{"formula": "GaAs (electrodeposited epitaxial Fe, similar for three major GaAs surfaces, with Fe)", "source": "measured", "Schottky barrier for electrons [eV]": 0.88}
{"formula": "GaN (film, best value after 5 min anneal in N2, plasma and BHF cleaned surface, doping 3e17 cm-3, with Ni)", "source": "measured", "Schottky barrier for electrons [eV]": 0.62}
{"formula": "GaAs (n-type, with Ni, 300 K)", "source": "measured", "Schottky barrier for electrons [eV]": 0.86}
{"formula": "CdS (film, with Au)", "source": "measured", "Schottky barrier for electrons [eV]": 0.83}
{"formula": "ZnSe (vacuum-cleaved surface, with Mg, 298 K)", "source": "measured", "Schottky barrier for electrons [eV]": 0.7}
{"formula": "CdS (n-type, chemically prepared surface, with Cu, 300 K)", "source": "measured", "Schottky barrier for electrons [eV]": 0.41}
{"formula": "GaAs (film, effective barrier, epitaxial τ MnAl with AlAs interlayer on n-type GaAs, ideality 1.1, with MnAl)", "source": "measured", "Schottky barrier for electrons [eV]": 1}
{"formula": "Si ((111) face, ideality factor 1.20, with Au)", "source": "measured", "Schottky barrier for electrons [eV]": 0.8}
{"formula": "Si (n-type Si, with CoSi)", "source": "measured", "Schottky barrier for electrons [eV]": 0.68}
{"formula": "Hg0.3Cd0.7Te ((111) face, I:KI:HBr etched surface, with Pt, 293 K)", "source": "measured", "Schottky barrier for electrons [eV]": 0.69}
{"formula": "Al0.09Ga0.91N (film, Ni/Au contact, annealed at 500 C, apparent barrier, ideality factor 1.66, with Ni)", "source": "measured", "Schottky barrier for electrons [eV]": 0.95}
{"formula": "GaN (film, 3.7e+16 carriers per cm³, Ti/TiN contact annealed at 500 C, ideality factor 1.19, with Ti)", "source": "measured", "Schottky barrier for electrons [eV]": 0.71}
{"formula": "SiC (P63mc, (0001) face, 4H, laterally homogeneous, extrapolated to n=1, with Pt)", "source": "measured", "Schottky barrier for electrons [eV]": 1.7}
{"formula": "InSb (n-type, with Au)", "source": "measured", "Schottky barrier for electrons [eV]": 0.14}
{"formula": "Si ((111) face, n-type Si, polycrystalline metal, with Pb)", "source": "measured", "Schottky barrier for electrons [eV]": 0.61}
{"formula": "CdTe (n-type, highest reported value, with Ag, 300 K)", "source": "measured", "Schottky barrier for electrons [eV]": 0.8}